{"formula": "(Fe0.08Ca0.85Mn0.07)3Al2Si3O12 (garnet)", "source": "experimental", "elastic constant C44 [GPa]": 101.1}
{"formula": "Sb (298 K)", "source": "experimental", "elastic constant C44 [GPa]": 39.5}